Values from experiment

Ti2AlC (211 MAX phase, 1300 K) | experimental | thermal conductivity 36 W/(m K)
PrB6 (ceramic, total, hot-pressed, 298 K) | experimental | thermal conductivity 41 W/(m K)
Cu0.805Zn0.195 (α (fcc), 80-20 brass by weight, 473 K) | experimental | thermal conductivity 168 W/(m K)
Pb0.5In0.5 (approximate; composition converted from weight percent, 77 K) | experimental | thermal conductivity 9.1 W/(m K)
NiO (ceramic, 0% porosity, 473 K) | experimental | thermal conductivity 10 W/(m K)
C (Fd-3m, diamond, best type IIa natural diamond, 100 K) | experimental | thermal conductivity 12500 W/(m K)
B (600 K) | experimental | thermal conductivity 11.2 W/(m K)
Bi2Te3 (film, out-of-plane, cross-type nanosheet film, no preferred orientation, 298 K) | experimental | thermal conductivity 1.271 W/(m K)
Dy2Zr2O7 (Fm-3m, ceramic, fluorite, corrected for 2-5% porosity, 673 K) | experimental | thermal conductivity 1.45 W/(m K)
Ni0.5Mg0.5O (500 K) | experimental | thermal conductivity 3.26 W/(m K)
Bi0.5Sb1.5Te3 (film, across film plane, 690 nm thick PLD film, 298 K) | experimental | thermal conductivity 0.97 W/(m K)
SiC (ceramic, hot pressed, approximate, 298 K) | experimental | thermal conductivity 100 W/(m K)